compound & method & cohesive energy [kcal/mol] \\
\hline
KI & experiment & 125.1 \\
Pt (fcc, sublimation enthalpy to monatomic gas, 298.15 K) & experiment & 135.1 \\
Zn (sublimation enthalpy at 298 K, 298 K) & experiment & 31.2 \\
Ag (enthalpy of sublimation, 0 K) & experiment & 67 \\